Values from experiment

Researchers measured AgI and found that its formation enthalpy is -61.87 kJ/mol.
When GeO2 (298 K) is measured, the formation enthalpy is -580 kJ/mol.
Researchers measured TeO2 (tellurite, orthorhombic, 298 K) and found that its formation enthalpy is -325.3 kJ/mol.
When FeSe2 (298 K) is measured, the formation enthalpy is -108.7 kJ/mol.
Researchers measured BaSO4 (298 K) and found that its formation enthalpy is -1493 kJ/mol.
Researchers measured Na3AlF6 (monoclinic, 298 K) and found that its formation enthalpy is -3312.1 kJ/mol.
Researchers measured S (monoclinic, relative to rhombic sulphur, 298 K) and found that its formation enthalpy is 0.3 kJ/mol.
When NaBr (298 K) is measured, the formation enthalpy is -360.19 kJ/mol.
Researchers measured ZnS (F-43m, sphalerite, 298.15 K) and found that its formation enthalpy is -205.98 kJ/mol.
When CaBr2 (298.15 K) is measured, the formation enthalpy is -683.8 kJ/mol.
When Al(OH)3 (bayerite, 298 K) is measured, the formation enthalpy is -1276.3 kJ/mol.
When MnSe (α, 298 K) is measured, the formation enthalpy is -180.7 kJ/mol.
Researchers measured Na2CrO4(H2O)4 (298 K) and found that its formation enthalpy is -2529 kJ/mol.
Researchers measured ThC2 (monoclinic) and found that its formation enthalpy is -125 kJ/mol.
When Yb2(SO4)3 (298 K) is measured, the formation enthalpy is -3890 kJ/mol.
When CaSiO3 (wollastonite, derived from calorimetric measurements, 298 K) is measured, the formation enthalpy is -1634 kJ/mol.
Researchers measured UO4(H2O)2 (298.15 K) and found that its formation enthalpy is -1784 kJ/mol.
When KCN (cubic, 298 K) is measured, the formation enthalpy is -113.4 kJ/mol.
When GaAs is measured, the formation enthalpy is -81.64 kJ/mol.
When ZnCl2 (ZnCl2 type) is measured, the formation enthalpy is -415 kJ/mol.
Researchers measured Mn2O3 (298 K) and found that its formation enthalpy is -971.1 kJ/mol.
When UOF4 (298.15 K) is measured, the formation enthalpy is -1924.6 kJ/mol.
Researchers measured NbC (face-centred cubic) and found that its formation enthalpy is -140.6 kJ/mol.
Researchers measured MnO2 (TiO2 type) and found that its formation enthalpy is -520 kJ/mol.